Measured properties

Task: give the experimental result for CoS2 (Pa-3, pyrite).
Answer: Curie temperature 120 K

Task: give the experimental result for Fe2P0.67As0.33.
Answer: Curie temperature 443 K

Q: What Curie temperature has been measured for SrRuO3 (film, tetragonal, compressively strained epitaxial film on NdGaO3)?
A: 155 K.

Q: What Curie temperature has been measured for CrTe?
A: 340 K.

Q: What Curie temperature has been measured for PrCuSi (P6/mmm, AlB2 type)?
A: 14 K.

Q: What Curie temperature has been measured for MnSb (P63/mmc, NiAs type, slight Mn excess)?
A: 587 K.

Q: What Curie temperature has been measured for Gd0.4Dy0.6Co5?
A: 1000 K.

Q: What Curie temperature has been measured for Pr0.58Sr0.42MnO3?
A: 300 K.

Task: give the experimental result for Fe0.841Si0.159.
Answer: Curie temperature 926 K

Q: What Curie temperature has been measured for Fe84Mn6Zr10 (amorphous)?
A: 218 K.

Task: give the experimental result for Y3GaFe4O12 (powder).
Answer: Curie temperature 458 K

Q: What Curie temperature has been measured for Fe3Sn2 (R-3m, polycrystal, approximate, in 0.1 T)?
A: 665 K.

Q: What Curie temperature has been measured for Mn3O4 (I41/amd, hausmannite)?
A: 43 K.

Task: give the experimental result for V(Cr(CN)6)0.86(H2O)2.8 (amorphous).
Answer: Curie temperature 315 K

Task: give the experimental result for YFe2 (crystalline compound).
Answer: Curie temperature 535 K

Task: give the experimental result for La1.2SrCa0.8Mn2O7 (I4/mmm, ceramic, Sr3Ti2O7 type, from magnetisation at 0.1 T).
Answer: Curie temperature 71 K